- Zr2Be17 (incongruent): melting point (experimental) 1555 °C
- Dy5Ga3 (incongruent): melting point (experimental) 1210 °C
- Cr2B (Fddd, Mn4B type, incongruent): melting point (experimental) 1870 °C
- FeTiO3 (ilmenite): melting point (experimental) 1365 °C